compound, source, unit cell
"CrO2 (P42/mnm, rutile)", lab-measured, "a = 4.423 Å, c = 2.917 Å"
"WB (δ, tetragonal)", lab-measured, "a = 3.115 Å, c = 16.93 Å"
Ag2CdGeS4 (orthorhombic), lab-measured, c = 6.593 Å
"HBr (III, 100 K)", lab-measured, "a = 5.555 Å, b = 5.648 Å, c = 6.086 Å"